[measured] CsF (298 K): standard entropy = 93 J/(mol K)
[measured] MgAl2O4 (Fd-3m, spinel, 298 K): standard entropy = 81 J/(mol K)
[measured] Al4Ca (298 K): standard entropy = 138 J/(mol K)
[measured] MoO3 (298 K): standard entropy = 78 J/(mol K)
[measured] MgSO4(H2O)7 (298 K): standard entropy = 372 J/(mol K)
[measured] KI (298 K): standard entropy = 106 J/(mol K)
[measured] Ca3Si(OH)6(SO4)(CO3)(H2O)12 (thaumasite, 298 K): standard entropy = 897 J/(mol K)
[measured] Re (298 K): standard entropy = 37 J/(mol K)